Values from experiment

composition & method & density [g/cm³] \\
\hline
SiF4 (cubic) & experiment & 2.12 \\
W2B5 & experiment & 13 \\
Ni (α, 293 K) & experiment & 8.9 \\
TlSbS2 (weissbergite) & experiment & 5.79 \\